Laboratory data

compound	refractive index (experimental)
H2O (at 530 nm, ice, wavelength approximate)	1.309
Al2O3 (at 633 nm, sapphire)	1.77
CuPbFe2(SO4)2(OH)6(H2O) (at 589 nm, beaverite, along c)	1.79
ZrO2 (at 589 nm, cubic)	2.15